Researchers measured MnF2 (tetragonal) and found that its melting point is 930 °C. When H2O (P63/mmc, ice Ih) is measured, the melting point is 0 °C. Researchers measured Cu3SbS3 and found that its melting point is 571 °C. Researchers measured Gd (Im-3m, bcc) and found that its melting point is 1313 °C.